Laboratory data

compound	magnetic order (lab-measured)
Pr0.5Sr0.5MnO3 (perovskite, A-type, metallic state)	antiferromagnetic
KFeCl3 (Pnma, antiferromagnetically coupled ferromagnetic chains)	antiferromagnetic
GaCMn3 (perovskite, below first-order transition at 150 K; ferromagnetic above it)	antiferromagnetic
KFeF3 (perovskite, G type)	antiferromagnetic
Bi7Ti3Fe3O21 (Aurivillius, at low temperatures; weak ferromagnetism at room temperature)	antiferromagnetic
Cu2MnGa (Heusler, ordered)	ferromagnetic
SmGa2 (P6/mmm, AlB2 type)	antiferromagnetic
MnWO4	antiferromagnetic
NdRu2Si2 (tetragonal, below 10 K)	ferromagnetic
BiFeO3 (G-type)	antiferromagnetic
MnAu2 (metamagnetic, in weak fields)	antiferromagnetic
Pr0.82Gd0.18B4 (ferromagnetic at higher temperature)	antiferromagnetic
ErRh4B4 (below re-entrant transition from superconducting state)	ferromagnetic
Ba2Fe30O46 (X-type hexaferrite)	ferrimagnetic
EuMg5	antiferromagnetic
TiFe0.45Co0.55	ferromagnetic
EuSe (ferromagnetic in small applied field)	antiferromagnetic
LaFeO3 (bulk, very small net magnetization)	antiferromagnetic
FeCl2 (metamagnetic)	antiferromagnetic
Fe3P (tetragonal)	ferromagnetic
ErCo2B2C (collinear)	antiferromagnetic
Sr4Ru3O10 (itinerant, easy axis c, metamagnetic in basal plane, along c)	ferromagnetic
MnN (fct)	antiferromagnetic
In2Cu2O5 (Pna21, powder, ferromagnetic layers coupled antiferromagnetically, Cu moments along b; most probable structure; 1% Er probe added)	antiferromagnetic
CuNMn3 (tetragonal, complex noncollinear order)	ferrimagnetic
Co3O4 (bulk)	antiferromagnetic
Fe2O3 (R-3c, hematite (alpha), weakly ferromagnetic above 260 K)	antiferromagnetic
(Fe0.65Ni0.35)75P16B6Al3 (amorphous)	ferromagnetic
Ho (conical: ferromagnetic c-axis component, helical basal-plane component)	ferromagnetic
BiFeO3 (perovskite, G-type with incommensurate spin cycloid)	antiferromagnetic
Ni2SiO4 (Pnma, olivine, canted, k = (1/2,0,1/2))	antiferromagnetic
BiNiO3 (P-1, triclinic perovskite, G-type, insulating)	antiferromagnetic